In the laboratory, Fe0.28TaS2 (along c) shows a Curie-Weiss temperature of 90 K.
According to lab measurements, GdPd3 (Pm-3m, AuCu3 type) has a Curie-Weiss temperature of 3 K.
According to lab measurements, Sr2VO4 (polycrystal, tetragonal, Curie-Weiss fit above 100 K) has a Curie-Weiss temperature of 47 K.
In the laboratory, ErBa2Cu3O7 (orthorhombic YBa2Cu3O7 type, as prepared, oxygen content 7-y) shows a Curie-Weiss temperature of -15 K.
In the laboratory, HgCr2S4 (Fd-3m, spinel) shows a Curie-Weiss temperature of 137 K.
In the laboratory, K2Cu(SO4)2(H2O)6 shows a Curie-Weiss temperature of 0 K.
In the laboratory, NiAl (Pm-3m, CsCl type, dilute Fe impurities in NiAl, concentration independent, for Fe) shows a Curie-Weiss temperature of -1 K.
According to lab measurements, CrSCl0.33Br0.67 (along b) has a Curie-Weiss temperature of 177 K.